Values from experiment

As measured, Cr (298 K) is found to have a bulk modulus of 163 GPa. As measured, BeO (P63mc, wurtzite, adiabatic, Hill average of single-crystal elastic constants, 298 K) is found to have a bulk modulus of 224 GPa. As measured, BaF2 (Fm-3m, frankdicksonite, adiabatic, 298 K) is found to have a bulk modulus of 58 GPa. As measured, Fe2SiO4 (Pnma, fayalite) is found to have a bulk modulus of 134 GPa. As measured, Cu (120 K) is found to have a bulk modulus of 141 GPa. As measured, KF (cubic, derived from single-crystal elastic constants, 140 K) is found to have a bulk modulus of 34 GPa. O2 (γ, calculated from measured elastic constants, 54 K) was studied experimentally, and its bulk modulus equals 2.2 GPa. As measured, KAlSi3O8 (I4/m, hollandite-I, isothermal, K' = 4, 300 K) is found to have a bulk modulus of 183 GPa.